- InP (at 539.1 nm): refractive index (experimental) 3.682
- Na2ZrSi6O12(OH)6 (Pbcn, at 589 nm, hydroterskite, natural crystal, Zr site partly Ti, Fe, Nb; Na-deficient, greatest principal value): refractive index (experimental) 1.571
- Ce2(MoO4)3 (at 589 nm, along c): refractive index (experimental) 2.0277
- Y3Al5O12 (at 550 nm, garnet, Ce-doped): refractive index (experimental) 1.82
- NaCl (at 10000 nm): refractive index (experimental) 1.49
- Si (at 299792 nm, at 1 THz, high resistivity): refractive index (experimental) 3.413
- Na6Zn8(CO3)11(H2O)8 (at 589 nm): refractive index (experimental) 1.54
- Tl3AsSe3 (at 11000 nm, along c): refractive index (experimental) 3.152
- CaSO4(H2O)2 (powder, gypsum, typical pigment, single average value): refractive index (experimental) 1.53
- GaP (at 194 nm): refractive index (experimental) 1.696
- (UO2)3P2O8(H2O)6 (at 589 nm, phosphuranylite, least principal value): refractive index (experimental) 1.691
- (NH4)0.895K0.105NaSO4(H2O)2 (at 589 nm, lecontite, natural mineral, NH4/K about 8.5, least principal value): refractive index (experimental) 1.44
- BaZnF4 (at 589 nm, least principal value): refractive index (experimental) 1.4967
- SrWO4 (I41/a, at 589.3 nm, scheelite, along c): refractive index (experimental) 1.8853
- Fe2(PO4)(OH) (P21/c, at 589 nm, wolfeite, natural crystal, minor Mn, middle principal value): refractive index (experimental) 1.742
- HgS (P3121, at 589 nm, cinnabar, along c): refractive index (experimental) 3.25
- AlO(OH) (at 589 nm, diaspore, least principal value): refractive index (experimental) 1.702
- Si3N4 (at 589 nm, synthetic sample, purity not investigated, greatest principal value): refractive index (experimental) 2.18
- Pb(Zr0.52Ti0.48)O3 (film, polycrystalline sputtered film on SiO2, nominal composition): refractive index (experimental) 2.36
- BaCO3 (at 589.6 nm, orthorhombic, middle principal value): refractive index (experimental) 1.676
- ZnSe (at 3000 nm, cubic): refractive index (experimental) 2.44
- As2Se3 (amorphous, at 1000 nm, glass): refractive index (experimental) 2.93
- SiO2 (quartz, yellow light): refractive index (experimental) 1.5438
- Fe3Al2(SiO4)3 (at 550 nm, garnet (almandine)): refractive index (experimental) 1.8